Reported measurements

Experiment gives Mg1.4Fe1.2Sn0.4O4 (Fd-3m, spinel, quenched from 900 C) a Curie temperature of -80 °C. Experiments find that CuCr2O4 has a Curie temperature of -140 °C.